Reported measurements

Measurements on SiC (P63mc, 6H, deep boron D center, boron-carbon vacancy pair, acceptor-like, for B) yield a defect level above the valence band of 0.55 eV.

By experiment, one obtains for Ge (acceptor, substitutional, ionisation energy, for Ga) a defect level above the valence band of 0.011 eV.

Measurements on GaAs (acceptor, on As site, for Sn) yield a defect level above the valence band of 0.17 eV.

Measurements on Si (hole trap, p-type, Mo-implanted, approximate, for Mo) yield a defect level above the valence band of 0.3 eV.

By experiment, one obtains for Si (charge transition 0/+, for divacancy) a defect level above the valence band of 0.19 eV.

Measurements on Ge (single acceptor, 0/-, deduced from diffusion modelling, for vacancy) yield a defect level above the valence band of 0.28 eV.

Measurements on GaAs (apparent thermal emission activation energy, for Cu) yield a defect level above the valence band of 0.14 eV.

By experiment, one obtains for Ge (acceptor, for Co) a defect level above the valence band of 0.4 eV.

Measurements on Si (shallow trap, plastically deformed p-type Czochralski Si, for dislocation) yield a defect level above the valence band of 0.05 eV.

By experiment, one obtains for Si (level H64, slow-diffusing, for Hf) a defect level above the valence band of 0.13 eV.

Measurements on Si (for Fe) yield a defect level above the valence band of 0.22 eV.

Measurements on Si (Cu-related hole trap, for Cu) yield a defect level above the valence band of 0.2 eV.

By experiment, one obtains for Si (for In) a defect level above the valence band of 0.16 eV.

By experiment, one obtains for Si (interstitial-substitutional pair, activation energy, for PtPt pair) a defect level above the valence band of 0.43 eV.

Measurements on SiC (P63mc, 4H, acceptor, deep level, for B) yield a defect level above the valence band of 0.65 eV.

By experiment, one obtains for Ge (acceptor, lowest of three acceptor levels, for Au) a defect level above the valence band of 0.15 eV.

By experiment, one obtains for SiC (6H, acceptor, for B) a defect level above the valence band of 0.65 eV.

Measurements on Si (0/+ transition, emission activation energy, for chromium-boron pair) yield a defect level above the valence band of 0.28 eV.

Measurements on GaAs (acceptor, for Ni) yield a defect level above the valence band of 0.35 eV.

By experiment, one obtains for Si (acceptor (-/0), activation enthalpy, p-type, for NiH2 complex) a defect level above the valence band of 0.58 eV.

Measurements on GaAs (acceptor, for Si) yield a defect level above the valence band of 0.035 eV.

Measurements on GaP (acceptor, neutral to singly ionized (0/-), substitutional Ga site, for Fe) yield a defect level above the valence band of 0.7 eV.

Measurements on Ge (acceptor, low concentration, for Co) yield a defect level above the valence band of 0.25 eV.

By experiment, one obtains for InP (acceptor, for C) a defect level above the valence band of 0.04 eV.

Measurements on Ge (acceptor, for Cu) yield a defect level above the valence band of 0.32 eV.

Measurements on Si (for Mo) yield a defect level above the valence band of 0.28 eV.

By experiment, one obtains for InP (deep acceptor, approximate, for Co) a defect level above the valence band of 0.3 eV.

By experiment, one obtains for Si (acceptor, for Ga) a defect level above the valence band of 0.075 eV.

Measurements on CdS (electron-occupied in the dark, for Cu) yield a defect level above the valence band of 1 eV.

By experiment, one obtains for Ge (substitutional Cu, second acceptor level, -/2-, for Cu) a defect level above the valence band of 0.32 eV.

By experiment, one obtains for SiC (4H, acceptor, thermal activation energy, heavily doped p-type substrate (1-2e18 cm-3), for Al) a defect level above the valence band of 0.2 eV.

Measurements on GaAs (from fitting over temperature range, for Cr, 77 to 300 K) yield a defect level above the valence band of 0.7 eV.